Experiments find that Dy2Ru3Ge5 (U2Co3Si5 type) has a unit cell of a = 9.783 Å, b = 12.41 Å, c = 5.723 Å.

Experiments find that Ni0.506Rh0.494 (cF4) has a unit cell of a = 3.684 Å.

Experiment gives Co5(OH)9Cl (green cobalt hydroxychloride, double-layer structure, disordered interlayer) a unit cell of a = 3.13 Å.

Experiment gives Cu2S (high-digenite, cubic (I), 738 K) a unit cell of a = 5.725 Å.

Experiment gives YFe10Mo2 (I4/mmm, ThMn12 type) a unit cell of a = 8.541 Å, c = 4.792 Å.

Experiments find that Li0.27Ni0.73O (R3, hexagonal superstructure cell) has a unit cell of a = 6.02 Å, c = 14.726 Å.

Experiment gives Pd3Pb2Se2 (hexagonal setting) a unit cell of a = 5.88 Å, c = 14.6 Å.

Experiments find that BaPb3 (R-3m, Mg3In type) has a unit cell of a = 7.287 Å, c = 34.203 Å.